Reported measurements

composition & method & density [g/cm³] \\
\hline
CsI (Na-activated scintillator) & experiment & 4.51 \\
Sr2(B5O8(OH))2B(OH)3(H2O) (veatchite) & experiment & 2.69 \\
FeTiO3F (P42/mnm, rutile, X-ray density) & experiment & 4.39 \\
Ba(Fe0.33Ta0.67)O3 (perovskite-type) & experiment & 7.828 \\
HfSiO4 (I41/amd, zircon type (hafnon), synthetic) & experiment & 6.95 \\
Pr1.32Pb1.68Ge1.67Se7 (hexagonal, calculated from X-ray cell) & experiment & 6.32 \\
CaNi5 (P6/mmm, CaCu5 type, calculated from lattice parameters) & experiment & 6.61 \\
Nd2Si2O7 (P21/c, powder, type G (pseudo-orthorhombic, P21/n)) & experiment & 5.04 \\
Al0.67((UO2)(PO4))2(H2O)15.5 (triclinic, calculated from X-ray cell) & experiment & 2.61 \\
SrEr2S4 (orthorhombic) & experiment & 5.47 \\
XeF6 (phase II, orthorhombic) & experiment & 3.71 \\
Ca4Al2(CO3)(OH)12(H2O)6 & experiment & 2.14 \\
Ag2Se & experiment & 8.187 \\
Cs2Mo6Se6 (X-ray density) & experiment & 6.15 \\
KNd(SO4)2 (P-1, triclinic) & experiment & 3.78 \\
K0.77Na0.16Ba0.05Mg3Al1.05Si2.95O10(OH)0.7F1.3 (C2/m, phlogopite 1M, from cell volume) & experiment & 2.872 \\